| formula | heat of fusion [kJ/mol], measured |
|---|---|
| CaAl4 | 78.7 |
| Eu | 9.23 |
| SbBr3 (P212121) | 14.7 |
| BaCl2 | 16.8 |
| LiClO4 | 17 |
| AgCl | 13.2 |
| SiO2 (cristobalite) | 9.204 |
| Cd | 6.211 |
| Hf | 25.1 |
| YCl3 | 31.4 |
| GaAs | 87 |
| Se (equilibrium, chain-polymer crystal) | 6.23 |
| I2 (orthorhombic) | 15.77 |
| FeCl2 (CdCl2 type) | 43.1 |
| Ar (solid) | 1.182 |
| Ga | 5.588 |
| Zn (P63/mmc, hcp) | 7.322 |
| P | 0.63 |
| Na2SO4(H2O)10 | 81.17 |
| SiO2 (quartz, metastable melting) | 9.4 |
| NaBO2 | 33.4 |
| SiO2 (β-cristobalite) | 9.6 |
| MgCl2(H2O)6 | 34 |
| Ag2SeO3 | 38.7 |